Values from experiment

composition	static permittivity (experimental)
Ba(Y0.5Ta0.5)O3 (ceramic, at microwave frequency)	33
Al2O3 (ceramic, substrate ceramic)	9.2